Values from experiment

## Fe (α, approximate value, for C)
Experimental results
activation energy of diffusion: 84 kJ/mol

## Pb (self-diffusion, for Pb)
Experimental results
activation energy of diffusion: 100 kJ/mol

## Zr (α, for Mn, 893 to 1123 K)
Experimental results
activation energy of diffusion: 126 kJ/mol

## Al2O3 (R-3c, corundum, for O, along c)
Experimental results
activation energy of diffusion: 527 kJ/mol

## Zn (hexagonal, for Zn, along c, 513 to 691 K)
Experimental results
activation energy of diffusion: 92 kJ/mol

## Fe (Im-3m, α, for H, 473 to 1173 K)
Experimental results
activation energy of diffusion: 10 kJ/mol

## Cu2O (for Cu, 1073 to 1323 K)
Experimental results
activation energy of diffusion: 151 kJ/mol

## Ti (β, high dilution, for O)
Experimental results
activation energy of diffusion: 142 kJ/mol

## Er (polycrystal, near the melting temperature, for Er)
Experimental results
activation energy of diffusion: 300 kJ/mol

## YbPO4 (I41/amd, zircon structure, 3He, synthetic, preferentially parallel to c, for He, along c)
Experimental results
activation energy of diffusion: 110 kJ/mol

## Li (for Ag, 323 to 423 K)
Experimental results
activation energy of diffusion: 54 kJ/mol

## Zn (P63/mmc, hcp, for Zn, in the basal plane)
Experimental results
activation energy of diffusion: 96 kJ/mol

## Ag0.864Cd0.136 (for Ag, 773 to 1173 K)
Experimental results
activation energy of diffusion: 172 kJ/mol

## W (Im-3m, bcc, self-diffusion, for W)
Experimental results
activation energy of diffusion: 600 kJ/mol

## Ta (for H, 273 to 433 K)
Experimental results
activation energy of diffusion: 15 kJ/mol

## Zn (hcp, self-diffusion, for Zn, along c)
Experimental results
activation energy of diffusion: 91 kJ/mol